compound	isomer shift (lab-measured) [mm/s]
Fe6(OH)12SO4 (green rust GR2, Fe(II) doublet D1, vs alpha-Fe, for Fe, 78 K)	1.27
Cu2FeSnSe4 (relative to BaSnO3 source, for Sn)	1.65
FeNb0.8W0.2O4 (intermediate-valence Fe doublet, relative to Rh matrix, for Fe, 300 K)	0.46
HoRhSn (P-62m, Fe2P type, relative to BaSnO3 at 295 K, for Sn, 295 K)	1.78
YbB4 (against TmAl2, 170Yb, for Yb, 4.2 K)	0.02
Fe4(Fe(CN)6)3 (Prussian blue, low-spin Fe(II) site, relative to iron metal at room temperature, for Fe, 77 K)	-0.08
Cs2Cr2O7 (relative to BaAl4, converted from 133Ba/CaF2 reference via CsCl, for Cs, 4.2 K)	-0.309
Cu (dilute 57Co(57Fe) impurity in host, relative to sodium nitroprusside, for Fe, 298 K)	0.483